Values from experiment

Task: give the experimental result for Sn (tetragonal, 298 K).
Answer: shear modulus 18 GPa